Reported measurements

| formula | microindentation hardness [GPa], experimental |
|---|---|
| CoB (1 N load, 298 K) | 23 |
| TiSi2 (orthorhombic) | 8.92 |